formula	electron mobility (experimental) [cm²/(V s)]
InP (film, 2e+16 carriers per cm³, n-type epilayer grown by CBE, Hall)	2614
GaN (film, 1.1e+19 carriers per cm³, n-type, on A-plane sapphire without nitridation, rough film)	1
Si (8.9e+19 carriers per cm³, n-type, As-doped, Hall, 298 K)	62.6
BaSnO3 (film, La-doped, modified MBE)	150
Si (bulk, undoped, 298 K)	1600
GaAs (film, unintentionally doped n-type MBE layer, ND 1.5e14 and NA 2.4e13 cm-3, Hall, 77 K)	160000
GaAs (Cr-doped, 300 K)	5800
C (film, diamond, homoepitaxial CVD, n-type, 3e18 cm-3 phosphorus, Hall, 298 K)	240
In0.72Ga0.28As0.60P0.40 (film, 1.2e+16 carriers per cm³, undoped n-type LPE layer, nominal composition, Hall, 77 K)	2787
GaSb (F-43m, zinc blende, Hall, 300 K)	3800
In2O3 (film, 2.3e+20 carriers per cm³, oxygen-deficient, deposited on unheated PET, 175 nm thick, Hall)	26
Ga2O3 (C2/m, film, 1e+18 carriers per cm³, β, Sn-doped, mist-CVD homoepitaxial on (010), highest of series)	45
GaN (film, n-type HVPE layer, doping in low 10^15 cm-3 range)	1470
InP (purest material, drift, 300 K)	4600
CdO (film, undoped, sputtered in argon/oxygen 98:2, 2430 A thick, Hall, 298 K)	7.9
InP (7.8e+15 carriers per cm³, undoped, n-type, LEC-grown, Hall)	3771